Measured properties

Cr (at 325 nm) by measurement -> refractive index 1.3
CdTe (at 589 nm) by measurement -> refractive index 2.9
NaAlSi2O6 (at 589 nm, jadeite, mean value) by measurement -> refractive index 1.7
MgPt(CN)4(H2O)7 (at 589 nm, tetragonal, in the basal plane) by measurement -> refractive index 1.6
Cu (at 600 nm) by measurement -> refractive index 0.14
La2OSiO4 (at 589 nm, greatest principal value) by measurement -> refractive index 1.9
CaFeSi2O6 (C2/c, at 589 nm, hedenbergite, natural crystal from Tunaberg, middle principal value) by measurement -> refractive index 1.7
MgF2 (at 1500 nm, along c) by measurement -> refractive index 1.4
FeO(OH) (Cmcm, at 589 nm, lepidocrocite (γ), middle principal value) by measurement -> refractive index 2.2
Cs2SeO4 (at 589 nm, orthorhombic, least principal value) by measurement -> refractive index 1.6
MgF2 (at 589 nm, tetragonal) by measurement -> refractive index 1.4
PbTe (film, mid-infrared coating material) by measurement -> refractive index 5.7